Values from experiment

## Rb0.27MnO2 ([2 x 5] tunnel structure)
Measured results
unit cell: a = 14.64 Å, b = 2.886 Å, c = 15.04 Å

## K3Fe2S4
Measured results
unit cell: a = 7.157 Å, b = 10.989 Å, c = 11.56 Å

## Fe3Se4 (monoclinic, I2/m setting, 81 K)
Measured results
unit cell: a = 6.113 Å, b = 3.486 Å, c = 11.139 Å

## NiOOH (β)
Measured results
unit cell: c = 9.24 Å